With a band gap of 1.55 eV, Rb₂Hg₆S₇ is a semiconductor. Cs₂HgSn₃Se₈ exhibits a band gap of 1.96 eV.